Measured properties

As measured, Na2Mn(SeO4)2(H2O)2 (P21/c) is found to have a density of 3.255 g/cm³.

As measured, MgO (Fm-3m, periclase, printed as specific gravity) is found to have a density of 3.58 g/cm³.

Al (99.996% Al) was studied experimentally, and its density equals 2.699 g/cm³.

As measured, Al2Si2O6(OH)2 (pianlinite) is found to have a density of 2.45 g/cm³.

As measured, CaTiO3 (perovskite, mineral specific gravity) is found to have a density of 4.1 g/cm³.

As measured, H2O (ordinary hexagonal ice, 273 K) is found to have a density of 0.9176 g/cm³.

As measured, TaS2 is found to have a density of 6.86 g/cm³.

As measured, ThC (Fm-3m, B1) is found to have a density of 10.62 g/cm³.

As measured, Pt0.9093Rh0.0907 (composition converted from weight percent) is found to have a density of 20.65 g/cm³.

As measured, FePO4 (Pnma, η) is found to have a density of 3.69 g/cm³.

NaAlSi2O6 (C2/c, jadeite) was studied experimentally, and its density equals 3.25 g/cm³.

MgAl2O4 (Fd-3m, spinel, iron-free members) was studied experimentally, and its density equals 3.5 g/cm³.

As measured, MnCl2 is found to have a density of 3.069 g/cm³.

SiC (β, whiskers) was studied experimentally, and its density equals 3.18 g/cm³.

Cs2Fe(SO4)2(H2O)6 was studied experimentally, and its density equals 2.79 g/cm³.

As measured, CaCrO4 (I41/amd, chromatite, X-ray density from cell) is found to have a density of 3.142 g/cm³.